{"formula": "CdMg3 (ordered, for Cd, 393 to 428 K)", "source": "measured", "activation energy of diffusion [kJ/mol]": 68.2}
{"formula": "(NH4)3PMo12O40 (9.20 um particles, for Cs)", "source": "measured", "activation energy of diffusion [kJ/mol]": 46.7}
{"formula": "Ti (P63/mmc, α (hcp), for C)", "source": "measured", "activation energy of diffusion [kJ/mol]": 182}
{"formula": "Ag (for Ag, 943 to 1213 K)", "source": "measured", "activation energy of diffusion [kJ/mol]": 190.5}